| Crystal | Forbidden gap (eV) |
|---|---|
| KHg2 | 0 |
| RbHgSbSe3 | 1.75 |
| Ag6HgSiSe6 | 1.0 |
| Hg3Se2Cl2 | 3.2 |